Values from experiment

Pb (conductivity, cold pressed, 469.3 K) was studied experimentally, and its resistivity equals 36.9 μΩ cm.

TiSi2 (along a, 293 K) was studied experimentally, and its resistivity equals 11 μΩ cm.

As measured, Sr (500 K) is found to have a resistivity of 22.2 μΩ cm.

As measured, Pd (Fm-3m, fcc, 295 K) is found to have a resistivity of 10.5 μΩ cm.